Values from experiment

By experiment, one obtains for CuSeO4(H2O)5 (paramagnetic Cu sublattice at (1/2,1/2,0) only) a Curie-Weiss temperature of 0.05 K.